| Crystal | Bandgap (eV) |
|---|---|
| yttrium monophosphide | 1.0 |
| SrY2S4 | 3.1 |